Reported measurements

compound & method & monoclinic angle β [°] \\
\hline
Na2Cu(SO4)2(H2O)2 (kröhnkite) & experiment & 108 \\
UO2(OH)2 (β, monoclinic description of the orthorhombic cell, 294 K) & experiment & 122 \\
K4Hf3Te17 (107 K) & experiment & 115 \\
K0.48Na0.48Li0.04Nb0.96Bi0.04O3 (ceramic, perovskite, monoclinic cell) & experiment & 90 \\
CaFe12(OH)12(H2O)4(PO4)8 (dufrenite) & experiment & 111 \\
NaAl8V10O38(H2O)30 (vanalite) & experiment & 95 \\
FeSO4F & experiment & 120 \\
NaIn(SiO3)2 (clinopyroxene) & experiment & 107 \\
NaBa3Si2B7O16(OH)4 (garrelsite) & experiment & 114 \\
BiMnO3 (powder, distorted perovskite, monoclinic C2, 20 K) & experiment & 111 \\
K3Tb(SO4)3 (powder, structure type 2, monoclinic) & experiment & 111 \\
BaTi5O11 (monoclinic) & experiment & 99 \\
Zn2V2O7 (powder, α) & experiment & 111 \\
Au2(SeO3)2(Se2O5) & experiment & 116 \\
P (Hittorf (violet), monoclinic) & experiment & 106 \\
KMnF4 (8.1 K) & experiment & 91 \\
Ag2S (α-Ag2S acanthite, P21/c setting, 298 K) & experiment & 125 \\
(NH4)2Ce(NO3)6 (monoclinic, P21/n setting) & experiment & 91 \\
RbNb6Cl12O2 & experiment & 101 \\
S (monoclinic, S8 rings, 376 K) & experiment & 97 \\
Er2WO6 & experiment & 104 \\
Cu2Pb(TeO3)2Cl2 (polycrystal, monoclinic) & experiment & 96 \\
Cd2.8Bi8.1S15 (monoclinic) & experiment & 98 \\
Cs4(SeO4)(HSeO4)2(H3AsO4) & experiment & 95 \\